Laboratory data

K2NaMoF6 (Fm-3m, cubic elpasolite) was studied experimentally, and its unit cell equals a = 8.501 Å. Ag3Pb10Sb11S28 (owyheeite, monoclinic) was studied experimentally, and its unit cell equals a = 4.104 Å, b = 27.314 Å, c = 22.937 Å. La4CoMg (F-43m, Gd4RhIn type) was studied experimentally, and its unit cell equals a = 14.284 Å. As measured, Eu1.91Ce0.09CuO4 (I4/mmm, ceramic, T' structure) is found to have a unit cell of a = 3.905 Å, c = 11.868 Å. NaInSnS4 (powder, hexagonal, indexed in cell with tripled c) was studied experimentally, and its unit cell equals a = 3.719 Å, c = 25.667 Å. As measured, PuC (Fm-3m, B1) is found to have a unit cell of a = 4.973 Å. As measured, PbCu(AsO4)(OH) (duftite) is found to have a unit cell of b = 9.14 Å. As measured, Ga1.2Fe0.8O3 (powder, orthorhombic) is found to have a unit cell of a = 8.742 Å, b = 9.391 Å, c = 5.085 Å. TiO (Fm-3m, NaCl type, at 1:1 composition, vacancies on both sublattices) was studied experimentally, and its unit cell equals a = 4.18 Å. As measured, Mg12Ce (Mg12Ce(II), orthorhombic oI338) is found to have a unit cell of a = 10.33 Å, b = 10.33 Å, c = 77.5 Å. As measured, Tl2Pt3SnS6 (hexagonal) is found to have a unit cell of a = 12.35 Å, c = 17.96 Å. As measured, Ba5(PO4)3Cl (P63/m, alforsite) is found to have a unit cell of c = 7.64 Å. Ca2Al(PO4)2(OH) (bearthite) was studied experimentally, and its unit cell equals a = 7.231 Å, b = 5.734 Å, c = 8.263 Å. Al3Pb2F3(Te6F2O16) (tetragonal) was studied experimentally, and its unit cell equals a = 8.763 Å, c = 11.235 Å. Pu (powder, α, enriched to 99.9% 242Pu, 300 K) was studied experimentally, and its unit cell equals a = 6.175 Å, b = 4.818 Å, c = 10.944 Å. As measured, Ba0.9La0.1PbO3 (powder, orthorhombic perovskite) is found to have a unit cell of a = 6.058 Å, b = 6.021 Å, c = 8.504 Å.